## HoOF (cubic fluorite-like)
Measured results
unit cell: a = 5.523 Å

## NiFe2O4 (Fd-3m, ceramic, spinel)
Measured results
unit cell: a = 8.32 Å

## Si (face-centred cubic lattice, 298 K)
Measured results
unit cell: a = 5.431 Å

## TbP (Fm-3m, NaCl type)
Measured results
unit cell: a = 5.686 Å

## NaNO2
Measured results
unit cell: a = 5.384 Å, b = 5.563 Å, c = 3.569 Å

## Mn3Zn0.93N (Pm-3m, polycrystal, antiperovskite, paramagnetic cubic phase, 220 K)
Measured results
unit cell: a = 3.892 Å

## (As3Se4)(SbF6)
Measured results
unit cell: a = 6.224 Å, b = 9.564 Å, c = 10.643 Å

## Sr0.88Ca0.12Li0.25Nb0.75O3 (ceramic, perovskite)
Measured results
unit cell: a = 3.998 Å

## YbGaO3 (orthorhombic perovskite-like)
Measured results
unit cell: a = 5.208 Å, b = 5.51 Å, c = 7.49 Å

## CuH (P63mc, wurtzite (B4))
Measured results
unit cell: a = 2.9 Å, c = 4.62 Å

## MgFe2O4 (Fd-3m, spinel, quenched from 850 C)
Measured results
unit cell: a = 8.372 Å

## K6Na2(VO)2(SO4)7 (P43212)
Measured results
unit cell: a = 9.54 Å, c = 29.551 Å